Reported measurements

Measurements on InP (highest experimental value, Hall, 77 K) yield a hole mobility of 1200 cm²/(V s).

By experiment, one obtains for GaSb (F-43m, 1e+19 carriers per cm³, zincblende, 77 K) a hole mobility of 1000 cm²/(V s).

Measurements on Ge (1e+20 carriers per cm³, p-type, heavily doped) yield a hole mobility of 100 cm²/(V s).

By experiment, one obtains for C (film, diamond, Hall) a hole mobility of 2000 cm²/(V s).

Measurements on AgTe (orthorhombic) yield a hole mobility of 200 cm²/(V s).

By experiment, one obtains for SnS (orthorhombic, approximate, in the basal plane, 298 K) a hole mobility of 90 cm²/(V s).

Measurements on ZnO (film, 3e+17 carriers per cm³, p-type, grown at 400 C in N2O, Hall) yield a hole mobility of 0.8 cm²/(V s).

Measurements on InSb (highest purity material, 300 K) yield a hole mobility of 700 cm²/(V s).

Measurements on Ge (Hall, 298 K) yield a hole mobility of 3500 cm²/(V s).

By experiment, one obtains for GaAs (pure material, approximate guide value, 300 K) a hole mobility of 400 cm²/(V s).

Measurements on C (P63/mmc, graphite, in the basal plane, 298 K) yield a hole mobility of 15000 cm²/(V s).

Measurements on In0.9Al0.1Sb (p-type, 298 K) yield a hole mobility of 600 cm²/(V s).

Measurements on Si0.83Ge0.17 (film, p-type, acceptors 0.69e19 cm-3, strained on Si, MBE, in-plane, drift, 300 K) yield a hole mobility of 65 cm²/(V s).

Measurements on GaN (P63mc, wurtzite, purest material, drift, 300 K) yield a hole mobility of 30 cm²/(V s).

Measurements on Ge (approximate value, 300 K) yield a hole mobility of 1900 cm²/(V s).

Measurements on Si (relatively pure, 300 K) yield a hole mobility of 500 cm²/(V s).

Measurements on ZnSnAs2 (impure p-type, preliminary) yield a hole mobility of 22 cm²/(V s).

Measurements on CdTe (impurity concentration 1e16 cm-3, 300 K) yield a hole mobility of 80 cm²/(V s).

By experiment, one obtains for Sb2Te3 (film, 1.1e+19 carriers per cm³, p-type, undoped sputtered film, in film plane, Hall, 303 K) a hole mobility of 604 cm²/(V s).

Measurements on AlSb (cubic, 300 K) yield a hole mobility of 420 cm²/(V s).

By experiment, one obtains for InAs (approximate, 300 K) a hole mobility of 460 cm²/(V s).

Measurements on CdSc2S4 (Fd-3m, 2e+12 carriers per cm³, spinel, p-type, Cr-doped) yield a hole mobility of 43 cm²/(V s).

By experiment, one obtains for InSb (listed as (light) hole mobility, 298 K) a hole mobility of 750 cm²/(V s).

By experiment, one obtains for Si (lightly doped, 300 K) a hole mobility of 475 cm²/(V s).